## Cu2S
Measured results
melting point: 1131 °C

## Cr
Measured results
melting point: 1935 °C

## NiCl2 (hexagonal)
Measured results
melting point: 1031 °C

## S2Cl2
Measured results
melting point: -76 °C

## KCoF3 (congruent)
Measured results
melting point: 1032 °C

## Li3BN2
Measured results
melting point: 870 °C

## W0.61C0.39 (Fm-3m, B1 type, γ)
Measured results
melting point: 2747 °C

## KBr
Measured results
melting point: 742 °C